{"formula": "LiCl", "source": "experimental", "bulk modulus [GPa]": 29.8}
{"formula": "CsBr (Pm-3m, CsCl structure, isothermal, 293 K)", "source": "experimental", "bulk modulus [GPa]": 14.69}
{"formula": "Pb (measurement temperature between 1 and 300 K)", "source": "experimental", "bulk modulus [GPa]": 43}
{"formula": "In", "source": "experimental", "bulk modulus [GPa]": 38}
{"formula": "NaCl0.495Br0.505 (Fm-3m, rock salt, adiabatic, from single-crystal elastic constants, 300 K)", "source": "experimental", "bulk modulus [GPa]": 22.54}
{"formula": "CaCO3 (R-3c, calcite, adiabatic, Hill average from measured single-crystal stiffnesses, 298 K)", "source": "experimental", "bulk modulus [GPa]": 74.68}
{"formula": "MgCd3 (P63/mmc, Voigt average from measured stiffnesses)", "source": "experimental", "bulk modulus [GPa]": 40.1}
{"formula": "Mo (from measured single-crystal stiffnesses, 77 K)", "source": "experimental", "bulk modulus [GPa]": 270.2}
{"formula": "B (β-rhombohedral)", "source": "experimental", "bulk modulus [GPa]": 185}
{"formula": "Fe2O3 (R-3c, corundum type, from data below 3 GPa, K' fixed at 4, 300 K)", "source": "experimental", "bulk modulus [GPa]": 231}
{"formula": "Fe2SiO4 (powder, fayalite)", "source": "experimental", "bulk modulus [GPa]": 123.9}
{"formula": "CaO (6-coordinated)", "source": "experimental", "bulk modulus [GPa]": 116}
{"formula": "Al (Fm-3m, fcc)", "source": "experimental", "bulk modulus [GPa]": 77}
{"formula": "RbF (isothermal, 298 K)", "source": "experimental", "bulk modulus [GPa]": 26.68}
{"formula": "Fe0.902Ni0.098 (α (bcc), isothermal)", "source": "experimental", "bulk modulus [GPa]": 153}
{"formula": "SiO2 (amorphous, 298 K)", "source": "experimental", "bulk modulus [GPa]": 36.71}
{"formula": "BaSO4 (Pnma, barite, Reuss value from single-crystal elastic constants, 298 K)", "source": "experimental", "bulk modulus [GPa]": 52.9}
{"formula": "FeO (wüstite, pressure derivative assumed 4)", "source": "experimental", "bulk modulus [GPa]": 142}
{"formula": "Ni (polycrystal, 293 K)", "source": "experimental", "bulk modulus [GPa]": 183}
{"formula": "Ho (298 K)", "source": "experimental", "bulk modulus [GPa]": 39.7}
{"formula": "Sn (tetragonal, 298 K)", "source": "experimental", "bulk modulus [GPa]": 58}
{"formula": "KF (Fm-3m, rocksalt, 293 K)", "source": "experimental", "bulk modulus [GPa]": 30.5}
{"formula": "InN (P63mc, wurtzite)", "source": "experimental", "bulk modulus [GPa]": 144}
{"formula": "KCl (6-coordinated)", "source": "experimental", "bulk modulus [GPa]": 18.2}
{"formula": "H2 (solid, measurement temperature between 1 and 300 K)", "source": "experimental", "bulk modulus [GPa]": 0.2}
{"formula": "W (from single-crystal elastic constants, 773 K)", "source": "experimental", "bulk modulus [GPa]": 302.1}
{"formula": "Cu (from single-crystal elastic constants, 400 K)", "source": "experimental", "bulk modulus [GPa]": 135.5}
{"formula": "ZnFe2O4 (Fd-3m, franklinite, adiabatic, synthetic crystal)", "source": "experimental", "bulk modulus [GPa]": 182.4}
{"formula": "Pd (cubic, from single-crystal elastic constants, 200 K)", "source": "experimental", "bulk modulus [GPa]": 191.9}
{"formula": "CdS (P63mc, wurtzite, 298 K)", "source": "experimental", "bulk modulus [GPa]": 62}
{"formula": "Ta (Im-3m, bcc, derived from single-crystal elastic constants, 298 K)", "source": "experimental", "bulk modulus [GPa]": 189.7}
{"formula": "Al2O3 (R-3c, ceramic, α (corundum), 99.9% pure)", "source": "experimental", "bulk modulus [GPa]": 234}